Researchers measured BaTiO3 (tetragonal perovskite, along c) and found that its spontaneous polarisation is 25 μC/cm².
Researchers measured CaMn7O12 (magnetically induced, highest value reached) and found that its spontaneous polarisation is 0.3 μC/cm².
When NH4Fe(SO4)2(H2O)12 (along [111], 86 K) is measured, the spontaneous polarisation is 0.4 μC/cm².
When Gd0.7Tb0.3MnO3 (approximate, low-temperature spin-spiral phase, along a) is measured, the spontaneous polarisation is 0.03 μC/cm².
Researchers measured Pb(Mg0.33Nb0.67)O3 (perovskite, 143 K) and found that its spontaneous polarisation is 14 μC/cm².
When SbNbO4 (Pna21, orthorhombic, 293 K) is measured, the spontaneous polarisation is 15 μC/cm².
When BiMnO3 (film, [111] textured on SrTiO3, 300 K) is measured, the spontaneous polarisation is 0.7 μC/cm².
Researchers measured Bi4Ti3O12 (ferroelectric monoclinic, approximate, component along a, along a) and found that its spontaneous polarisation is 50 μC/cm².
Researchers measured Bi4Ti3O12 (Aurivillius layered perovskite, along c) and found that its spontaneous polarisation is 4 μC/cm².
Researchers measured BaTiO3 (at the Curie temperature, 393 K) and found that its spontaneous polarisation is 18 μC/cm².
Researchers measured RbH2PO4 (along [001]) and found that its spontaneous polarisation is 5.6 μC/cm².
Researchers measured BaBi4Ti4O15 (bismuth layer structure (m=4), along a) and found that its spontaneous polarisation is 16 μC/cm².
When Sr4NaLiNb10O30 (along c, 298 K) is measured, the spontaneous polarisation is 18 μC/cm².
When RbH2PO4 is measured, the spontaneous polarisation is 4.4 μC/cm².
Researchers measured LiTaO3 (maximum (low-temperature saturation) value) and found that its spontaneous polarisation is 50 μC/cm².
Researchers measured Pb0.43Ba0.57Nb2O6 (tungsten bronze, maximum spontaneous polarisation) and found that its spontaneous polarisation is 30 μC/cm².
Researchers measured BaTiO3 (maximum (low-temperature saturation) value) and found that its spontaneous polarisation is 26 μC/cm².
When LiNaSr4Nb10O30 (tungsten bronze type) is measured, the spontaneous polarisation is 18 μC/cm².
Researchers measured (NH4)HSO4 (along c, 200 K) and found that its spontaneous polarisation is 0.8 μC/cm².
Researchers measured Pb3MgNb2O9 (77 K) and found that its spontaneous polarisation is 24 μC/cm².
Researchers measured BiFeO3 (maximum value over temperature) and found that its spontaneous polarisation is 100 μC/cm².
Researchers measured Ba0.52Sr0.48Nb2O6 (300 K) and found that its spontaneous polarisation is 25 μC/cm².
When Bi4Ti3O12 (small component out of the a-b plane, approximate, along c) is measured, the spontaneous polarisation is 4 μC/cm².
Researchers measured YbMnO3 and found that its spontaneous polarisation is 5.6 μC/cm².